Experimental results

MgO (ceramic, dense, fine-grained, 470 K) by measurement -> thermal conductivity 25 W/(m K)
SiO2 (amorphous, 315 K) by measurement -> thermal conductivity 1.17 W/(m K)
KH2PO4 (along c, 293 K) by measurement -> thermal conductivity 1.36 W/(m K)
Si (500 K) by measurement -> thermal conductivity 73.6 W/(m K)
ReSi1.75 (monoclinic, vacancy-ordered C11b derivative, twinned domains; axes of parent C11b lattice, along [100], 298 K) by measurement -> thermal conductivity 5.02 W/(m K)
AlN (ceramic, 473 K) by measurement -> thermal conductivity 140 W/(m K)
AlN (substrate material, 473 K) by measurement -> thermal conductivity 170 W/(m K)
PuO2 (293 K) by measurement -> thermal conductivity 9 W/(m K)
Fe by measurement -> thermal conductivity 77.5 W/(m K)
ZrO2 (ceramic, refractory zirconia, 373.2 K) by measurement -> thermal conductivity 1.8 W/(m K)
Ag (273 K) by measurement -> thermal conductivity 436 W/(m K)
La0.75Th0.2Fe3CoSb12 (filled skutterudite, lattice part, nearly constant over a wide temperature range) by measurement -> thermal conductivity 1 W/(m K)
Si (p-type, typical value, 298 K) by measurement -> thermal conductivity 150 W/(m K)
Bi (291 K) by measurement -> thermal conductivity 8.12 W/(m K)
ZnGeP2 (I-42d, chalcopyrite) by measurement -> thermal conductivity 36 W/(m K)
Cu0.903Zn0.097 (Fm-3m, α (fcc)) by measurement -> thermal conductivity 188 W/(m K)